Laboratory data

- NiFe2O4 (Fd-3m, powder, cubic spinel): density (experimental) 5.3 g/cm³
- FeS2 (Pa-3, pyrite, 298 K): density (experimental) 5 g/cm³
- Bi4Te3 (R-3m, pilsenite): density (experimental) 8.4 g/cm³
- ScCl3 (298 K): density (experimental) 2.4 g/cm³